Laboratory data

According to lab measurements, Al2Sb2I12 (monoclinic) has a monoclinic angle β of 119.33 °.